- Ag2S (rhombic, 298 K): formation enthalpy (experimental) -7.6 kcal/mol